Laboratory data

Researchers measured (Sr4Sc2O6)Fe2As2 (tetragonal) and found that its unit cell is a = 4.05 Å, c = 15.81 Å. Researchers measured Ag3AsS3 (xanthoconite) and found that its unit cell is a = 12 Å, b = 6.26 Å, c = 17.08 Å. Researchers measured La0.65Sr0.35MnO3 (rhombohedral perovskite, hexagonal axes) and found that its unit cell is a = 5.5 Å, c = 13.37 Å. When Tm2OsB6 (powder, Y2ReB6 type) is measured, the unit cell is a = 9.07 Å, b = 11.43 Å, c = 3.6 Å. Researchers measured Zr0.915Rh0.085 (β-Zr, quenched from 1065 C) and found that its unit cell is a = 3.55 Å. When Co(NH3)4(H2O)2TlCl6 (Pa-3) is measured, the unit cell is a = 11.3 Å. When UPb3 (AuCu3 type) is measured, the unit cell is a = 4.79 Å. Researchers measured Cu2HgSiTe4 (tetragonal) and found that its unit cell is c = 11.84 Å. When BaPd(OH)4(H2O) (orthorhombic) is measured, the unit cell is a = 5.53 Å, b = 16.07 Å, c = 6.39 Å. Researchers measured BiScO3 (pseudo-triclinic perovskite, pseudo-triclinic perovskite subcell) and found that its unit cell is a = 4.04 Å, b = 4.13 Å, c = 4.04 Å. Researchers measured Ba(Ni0.5U0.5)O3 ((NH4)3FeF6 type) and found that its unit cell is a = 8.34 Å. Researchers measured NbGe0.54 (I4/mcm, Mo5Si3 type) and found that its unit cell is a = 10.15 Å, c = 5.15 Å. Researchers measured GaN (P63mc, wurtzite, 298 K) and found that its unit cell is a = 3.19 Å, c = 5.18 Å. Researchers measured Gd (P63/mmc, hcp, 298 K) and found that its unit cell is a = 3.63 Å, c = 5.78 Å. When Pu2S3 (I-43d, D7_3) is measured, the unit cell is a = 8.45 Å. Researchers measured NaFeSO4F and found that its unit cell is a = 6.67 Å, b = 8.7 Å, c = 7.19 Å.